Experimental results

BaO (film, coating on metal, extrapolated to 0 K from linear high-temperature fit) was studied experimentally, and its work function equals 1.4 eV.
As measured, WN (film, capacitor top electrode) is found to have a work function of 5 eV.
Ge (W0 in W = W0 + alpha T, extrapolated to 0 K) was studied experimentally, and its work function equals 4.8 eV.
W (typical value) was studied experimentally, and its work function equals 4.8 eV.
La2S3 (1700 K) was studied experimentally, and its work function equals 4.16 eV.
W (approximate) was studied experimentally, and its work function equals 4.5 eV.
As measured, Li (polycrystal, preferred literature value) is found to have a work function of 3.1 eV.
Ta (thermionic) was studied experimentally, and its work function equals 4.19 eV.
As measured, Mg is found to have a work function of 3.46 eV.
As measured, Ta (average of reported values) is found to have a work function of 4.13 eV.
Ta (Richardson constant b) was studied experimentally, and its work function equals 4.0674 eV.
As measured, LaB6 ((110) face, clean, bulk B/La = 5.86, 298 K) is found to have a work function of 2.65 eV.
As measured, WC is found to have a work function of 3.7 eV.
As measured, ThC2 (thermionic) is found to have a work function of 3.5 eV.
Cu ((111) face) was studied experimentally, and its work function equals 4.86 eV.
Sc2O3 (from Richardson lines) was studied experimentally, and its work function equals 4.04 eV.